Experimental results

compound	electron mobility (measured) [cm²/(V s)]
SnO2 (film, 5.2e+15 carriers per cm³, 10% Mg-doped, n-type, 50 nm film, Hall)	12.66
Ge (typical value, depends on purity, 298 K)	3800
Fe2O3 (298 K)	0.1
CdS (film, 6.1e+15 carriers per cm³, n-type, co-sputtered film, Hall)	2.17
CdSe (highest experimental value, Hall, 77 K)	5000
ZnS (F-43m, zinc blende, n-type, heavily doped with Al and I, 1-10 ohm cm, Hall, 300 K)	140
GaN	600
Si (bulk)	1450
Al0.2Ga0.8As (film, MBE, Si-doped 1e18 cm-3, approximate, Hall, 298 K)	950
Si (1.3e+16 carriers per cm³, minority carriers, p-type Czochralski, compensated with B and P; carrier density is of holes)	838
ZnSe (purest material, drift, 300 K)	600
GaSb (F-43m, 6e+16 carriers per cm³, zincblende, n-type, Te-doped, 800 K)	250
SiC (P63mc, 4H, lightly doped, 300 K)	1000
CdTe (1e+17 carriers per cm³, n-type, In-diffused under Cd vapor, 300 K)	450
Cs3Sb2I9	1.8
GaSb (F-43m, zincblende, high-purity, 300 K)	5000